Reported measurements

According to lab measurements, SiO2 (quartz, constant stress, rounded value) has a static permittivity of 5.
In the laboratory, Pb0.4Ca0.6Mg0.3Nb0.6Sn0.1O3 (ceramic, tetragonal perovskite, microwave frequency, sintered at 1280 C) shows a static permittivity of 52.